NiNb₃S₆ is a metal, with no band gap.

With a band gap of about 2.1 eV, Tl₄GeS₄ is a semiconductor.